Experimental results

As measured, RbPb2Cl5 (monoclinic, along b) is found to have a linear thermal expansion coefficient of 36 10⁻⁶/K.
ZnTe (300 K) was studied experimentally, and its linear thermal expansion coefficient equals 8.29 10⁻⁶/K.
As measured, AlSb (negative minimum of expansion, 38 K) is found to have a linear thermal expansion coefficient of -1 10⁻⁶/K.
As measured, VO2 (P42/mnm, rutile, high-temperature, average over directions, 459 to 470 K) is found to have a linear thermal expansion coefficient of 17.1 10⁻⁶/K.
As measured, Be (P63/mmc, hcp, along c, 273 K) is found to have a linear thermal expansion coefficient of 7.7 10⁻⁶/K.
As measured, BeO (ceramic, 99.5% BeO ceramic, 293 to 1273 K) is found to have a linear thermal expansion coefficient of 8.8 10⁻⁶/K.
CuGaS2 (tetragonal, along a) was studied experimentally, and its linear thermal expansion coefficient equals 11.2 10⁻⁶/K.
Ge (273 to 373 K) was studied experimentally, and its linear thermal expansion coefficient equals 5.6 10⁻⁶/K.
RbBr (100 to 200 K) was studied experimentally, and its linear thermal expansion coefficient equals 32.3 10⁻⁶/K.
Ti0.884Zr0.116 (well-annealed alloy, provisional value, 600 K) was studied experimentally, and its linear thermal expansion coefficient equals 9.3 10⁻⁶/K.
CuI (F-43m, zincblende) was studied experimentally, and its linear thermal expansion coefficient equals 23 10⁻⁶/K.
As measured, Zn (cast, anisotropic, varies between samples, 298 to 373 K) is found to have a linear thermal expansion coefficient of 39.5 10⁻⁶/K.
Al2O3 (ceramic, engineering ceramic, not fully dense (3.7 g/cm3)) was studied experimentally, and its linear thermal expansion coefficient equals 7.5 10⁻⁶/K.
CdS (P63mc, wurtzite, 150 K) was studied experimentally, and its linear thermal expansion coefficient equals 0.5 10⁻⁶/K.
As measured, TiB2 (along c, 1100 to 1800 K) is found to have a linear thermal expansion coefficient of 9.77 10⁻⁶/K.
B2O3 (amorphous, glass, 0.01 mol% Na2O, 293 to 473 K) was studied experimentally, and its linear thermal expansion coefficient equals 15.11 10⁻⁶/K.
As measured, Dy (P63/mmc, hcp, 293 K) is found to have a linear thermal expansion coefficient of 9 10⁻⁶/K.
As measured, NH4H2AsO4 (KDP type, mean over the temperature range investigated, along c) is found to have a linear thermal expansion coefficient of 1 10⁻⁶/K.
As measured, Ca0.5Sr0.5Zr4P6O24 (298 to 773 K) is found to have a linear thermal expansion coefficient of 1.6 10⁻⁶/K.
CuO was studied experimentally, and its linear thermal expansion coefficient equals 10 10⁻⁶/K.
SiO2 (amorphous, fused quartz, quartz fibre) was studied experimentally, and its linear thermal expansion coefficient equals 0.54 10⁻⁶/K.
As measured, Be (I-70 grade) is found to have a linear thermal expansion coefficient of 11.4 10⁻⁶/K.
As measured, UO2 (ceramic, 293 to 773 K) is found to have a linear thermal expansion coefficient of 9.3 10⁻⁶/K.
As measured, NaI (300 K) is found to have a linear thermal expansion coefficient of 45 10⁻⁶/K.